Measured properties

As measured, MgO (O 2p band, approximate) is found to have a valence band width of 5 eV. As measured, MgO (Fm-3m, rock-salt, O 2p band, approximate value) is found to have a valence band width of 5 eV.